PdSe2
Energy gap: 0.4 eV

Pd5P2
Energy gap: 0 eV